Values from experiment

Experiments find that YAuPb (F-43m, powder, MgAgAs type) has a unit cell of a = 6.729 Å.
Experiment gives Ca0.9Mg0.1CO3 (R-3c, calcite) a unit cell of a = 4.941 Å, c = 16.854 Å.
Experiments find that KTiF4 has a unit cell of a = 7.944 Å, b = 7.75 Å, c = 12.195 Å.
Experiments find that TlYS2 (R-3m, alpha-NaFeO2 type) has a unit cell of a = 4.04 Å, c = 22.47 Å.